Reported measurements

## Na0.71Ca0.29Al1.29Si2.71O8 (plagioclase, twinned natural crystal, treated as monoclinic)
Lab-measured results
elastic constant C11: 84.5 GPa

## AgBr (Fm-3m, NaCl type, adiabatic, 300 K)
Lab-measured results
elastic constant C11: 56.1 GPa